formula & method & Debye temperature [K] \\
\hline
HgPt (tetragonally distorted cubic, from recoil-free fraction, two-phase HgPt + Hg2Pt sample) & experiment & 206 \\
Rb (low-temperature limit, from T^3 specific heat, calorimetric) & experiment & 56 \\
CaO (Fm-3m, rock salt, from elastic constants, Hill average, elastic, 298 K) & experiment & 674.4 \\
SiO2 (α, from low-temperature specific heat, calorimetric) & experiment & 572 \\
KCl (Fm-3m, NaCl type, diffraction, 298 K) & experiment & 218 \\
CdSnAs2 (chalcopyrite, elastic) & experiment & 223 \\
Zn (Debye fit near T = 0.3 theta, calorimetric) & experiment & 250 \\
ZnS & experiment & 339 \\
TiO2 (P42/mnm, rutile, elastic) & experiment & 781 \\
Sm & experiment & 148 \\
C (Fd-3m, diamond, at T about half the Debye temperature, calorimetric) & experiment & 2050 \\
SrPt4Ge12 (filled skutterudite, calorimetric) & experiment & 220 \\
Tm (at 0 K, elastic) & experiment & 200 \\
PbS (Fm-3m, cubic, 200 K) & experiment & 227 \\
NdRu4As12 (Im-3, filled skutterudite, Debye plus Einstein model fit, calorimetric) & experiment & 370 \\
La (for T near half the Debye temperature, calorimetric) & experiment & 130 \\
Ce & experiment & 139 \\
CO (Pa-3, α, low-temperature limit, calorimetric) & experiment & 103.3 \\
Cu (from low-temperature T^3 heat capacity, calorimetric) & experiment & 343 \\